Values from experiment

composition & method & defect level below the conduction band [eV] \\
\hline
GaN (acceptor, approximate, for Mg) & experiment & 3.2 \\
GaP (F-43m, zincblende, isoelectronic trap, for Mg-O pair) & experiment & 0.15 \\